Measured properties

Se (three times linear coefficient) | lab-measured | volume thermal expansion coefficient 111 10⁻⁶/K